Laboratory data

Experiment gives BaTiO3 (ceramic, doped with 0.5 wt% Yb2O3) a ferroelectric Curie temperature of 124 °C.